Measured properties

[experimental] KOH (α, TlI type (B33)): unit cell = a = 3.95 Å, b = 4.03 Å
[experimental] Pd2MnIn (L2_1/B2, slow-cooled, partly disordered): unit cell = a = 6.373 Å
[experimental] In2Te3 (α, sphalerite type, ordered): unit cell = a = 18.4 Å
[experimental] PbSc0.4333W0.2167Ti0.35O3 (Fm-3m, powder, perovskite, B-site ordered, doubled perovskite cell): unit cell = a = 8.059 Å
[experimental] Dy2OSe2 (monoclinic): unit cell = a = 8.545 Å, b = 7.048 Å, c = 7.077 Å
[experimental] Ag5SbSe3.56S0.44 (selenostephanite): unit cell = a = 7.86 Å, b = 11.84 Å, c = 8.92 Å
[experimental] Nb (bcc): unit cell = a = 3.294 Å
[experimental] CaCl2(H2O)6 (P-31m, trigonal): unit cell = a = 7.86 Å
[experimental] PtSe2Cl12 (tetragonal): unit cell = a = 10.61 Å, b = 10.61 Å, c = 7.83 Å
[experimental] UGa5Pt (P4/mmm, HoGa5Co type): unit cell = a = 4.341 Å, c = 6.813 Å
[experimental] TiO2 (brookite): unit cell = a = 9.184 Å, b = 5.447 Å
[experimental] TiO1.32 (NaCl-related): unit cell = a = 4.161 Å